formula, source, piezoelectric coefficient e15 [C/m²]
"LiNbO3 (trigonal 3m, 298 K)", lab-measured, 3.72
"SiC (P63mc, 6H, 300 K)", lab-measured, 0.08
LiNbO3, lab-measured, 3.631
"AlN (hexagonal, extracted by fitting measured SAW data)", lab-measured, -0.16